Values from experiment

[measured] LiAlSiO4 (hexagonal, in the basal plane, 573 to 1173 K): linear thermal expansion coefficient = 8.2 10⁻⁶/K
[measured] Al2O3 (298 K): linear thermal expansion coefficient = 5.43 10⁻⁶/K
[measured] ZrO2 (ceramic, highly dense): linear thermal expansion coefficient = 10 10⁻⁶/K
[measured] U (α, orthorhombic, along a, 298 to 923 K): linear thermal expansion coefficient = 36.7 10⁻⁶/K